Measured properties

Ba3Yb4O9 (thermionic, 1300 K) was studied experimentally, and its work function equals 2.27 eV.